## FeSiO3 (ferrosilite, 298.15 K)
Experimental results
standard entropy: 95.882 J/(mol K)

## Na2Al2Si2O8 (298 K)
Experimental results
standard entropy: 248.5 J/(mol K)